According to lab measurements, Ni (Fm-3m, fcc, 293 K) has a saturation magnetisation of 0.61 T.
According to lab measurements, PbFe12O19 (M-type hexagonal ferrite, 298 K) has a saturation magnetisation of 0.415 T.
In the laboratory, Ni0.35Zn0.5Cu0.15Fe2O4 (Fd-3m, ceramic, spinel, saturation induction at 10 kHz, sintered density 4.966 g/cm3, not fully dense, 298 K) shows a saturation magnetisation of 0.405 T.
According to lab measurements, CoFe2O4 (298 K) has a saturation magnetisation of 0.503 T.
According to lab measurements, Fe0.6Co0.4 (nominal 40% Co) has a saturation magnetisation of 2.4 T.
In the laboratory, Fe (296 K) shows a saturation magnetisation of 2.161 T.
According to lab measurements, Y3Fe5O12 (film, epitaxial (111) film, 10 um thick, on Gd3Ga5O12) has a saturation magnetisation of 0.175 T.
In the laboratory, Sm2Fe17N3 (slightly nitrogen-deficient, N3-delta, 453 K) shows a saturation magnetisation of 1.28 T.